Reported measurements

Zn (heat of sublimation) by measurement -> cohesive energy 120 kJ/mol
Ho (enthalpy of atomisation at 298 K, 298 K) by measurement -> cohesive energy 314 kJ/mol
InSb (enthalpy of atomization at 25 C, 298 K) by measurement -> cohesive energy 523 kJ/mol
Re (atomisation enthalpy at 298 K from standard-state element, 298 K) by measurement -> cohesive energy 774 kJ/mol
Ce (enthalpy of atomisation) by measurement -> cohesive energy 422.6 kJ/mol
Na (standard sublimation enthalpy) by measurement -> cohesive energy 109 kJ/mol
B (heat of sublimation at 0 K, 0 K) by measurement -> cohesive energy 550.06 kJ/mol
Sb (standard atomisation enthalpy) by measurement -> cohesive energy 254 kJ/mol
Cu2O (atomisation enthalpy at 298 K, 298.15 K) by measurement -> cohesive energy 1094.4 kJ/mol
SiC by measurement -> cohesive energy 1180 kJ/mol
Tc (atomisation enthalpy at 298.15 K, 298 K) by measurement -> cohesive energy 678 kJ/mol
Sb (atomisation enthalpy at 298 K, 298 K) by measurement -> cohesive energy 262 kJ/mol